Experimental results

Ba2NaNb5O15 (4/mmm to 4mm transition) was studied experimentally, and its ferroelectric Curie temperature equals 560 °C.
As measured, Ba2Na3DyNb10O30 is found to have a ferroelectric Curie temperature of 220 °C.
Ba2NaNb5O15 (tungsten bronze type, approximate) was studied experimentally, and its ferroelectric Curie temperature equals 580 °C.
As measured, ((K0.5Na0.5)0.95Li0.05Nb0.93Sb0.07O3)0.99(CaZrO3)0.01 (ceramic, 001-textured, F001 87%) is found to have a ferroelectric Curie temperature of 280 °C.